{"formula": "BaBi10B6O25 (powder, orthorhombic)", "source": "experimental", "unit cell": "a = 6.434 Å, b = 11.763 Å, c = 29.998 Å"}
{"formula": "Mn2TaO3 (P6/mmm, powder, hexagonal)", "source": "experimental", "unit cell": "a = 5.321 Å, c = 3.578 Å"}
{"formula": "TbRu3B2 (P6/mmm, hexagonal CeCo3B2 type)", "source": "experimental", "unit cell": "c = 3.01 Å"}
{"formula": "Np (α, 548 K)", "source": "experimental", "unit cell": "a = 4.752 Å, b = 4.92 Å, c = 6.722 Å"}